Experimental results

Task: give the experimental result for Co3O4 (Fd-3m, spinel).
Answer: unit cell a = 8.085 Å

Q: What unit cell has been measured for Bi2Sr2CaCu2O8 (orthorhombic, unspecified oxygen excess delta, sample with Tc 83 K)?
A: a = 5.407 Å, b = 5.415 Å, c = 30.874 Å.

Task: give the experimental result for Rb2Sn2S8 (α, monoclinic).
Answer: unit cell a = 9.788 Å, b = 9.978 Å, c = 14.36 Å

Task: give the experimental result for CaCO3 (aragonite, Pbnm setting).
Answer: unit cell a = 7.979 Å, b = 5.75 Å, c = 4.968 Å

Task: give the experimental result for SNBr0.25 (brominated (SN)x, annealed at 85 C, second crystal).
Answer: unit cell a = 3.92 Å, c = 7.74 Å

Task: give the experimental result for TbBe13.
Answer: unit cell a = 10.251 Å

Q: What unit cell has been measured for Cu2Er0.67S2 (P-3m1, anti-La2O3 type)?
A: a = 3.879 Å, c = 6.303 Å.

Task: give the experimental result for Ag2Te (silver telluride I, cubic, Z=2).
Answer: unit cell a = 5.29 Å